Researchers measured Na0.5K0.5NbO3 (ceramic, approximate value, Ni-cofired multilayer) and found that its static permittivity is 400.
When H2O (ice, at 40-80 Hz, 271 K) is measured, the static permittivity is 94.
When Pb(Mg0.2233Nb0.4467Ti0.33)O3 (at 1 kHz, along [001], 298 K) is measured, the static permittivity is 5500.
Researchers measured CsBr and found that its static permittivity is 6.7.
When Si (approximate typical value) is measured, the static permittivity is 12.
Researchers measured Ca0.1Nd0.9Mg0.45Ti0.55O3 (ceramic, microwave frequency) and found that its static permittivity is 42.
When C (diamond, synthetic diamond, at 1 MHz, 298 K) is measured, the static permittivity is 5.7.
Researchers measured Al2O3 (amorphous, film, at 1 MHz, pyrolytic film) and found that its static permittivity is 8.5.
When Ba0.9925(Mg0.33Ta0.67)O3 (ceramic, microwave dielectric ceramic) is measured, the static permittivity is 25.
Researchers measured NH4I (298 K) and found that its static permittivity is 9.8.
When Se (amorphous, at 1 kHz, same up to 25 GHz, 298 K) is measured, the static permittivity is 6.
Researchers measured Al2O3 (R-3c, ceramic, α, 99.9% pure, 3.96 g/cm3, at 1 MHz, 298 K) and found that its static permittivity is 9.8.
Researchers measured Tb2O3 (film, electron-beam evaporated) and found that its static permittivity is 18.
When Zn1.8Ti0.4Zr0.4Fe0.4O4 (β) is measured, the static permittivity is 36.
Researchers measured Sr3CaTa2O9 (ceramic, at 7 GHz) and found that its static permittivity is 22.
When Si is measured, the static permittivity is 11.
When LaAlO3 (rhombohedrally distorted perovskite, orientational average) is measured, the static permittivity is 24.
Researchers measured Bi12SiO20 and found that its static permittivity is 47.
When AgBr (at 1 MHz, 300 K) is measured, the static permittivity is 13.
When KBr is measured, the static permittivity is 4.7.
When Ba0.92Pb0.08TiO3 (ceramic) is measured, the static permittivity is 700.
When CdS (hexagonal, constant strain (clamped), in the basal plane) is measured, the static permittivity is 9.
Researchers measured TlBr (at 100 kHz, 298 K) and found that its static permittivity is 30.
When BeO (ceramic, commercial substrate, density 2.9 g/cm3, at MHz frequency) is measured, the static permittivity is 6.5.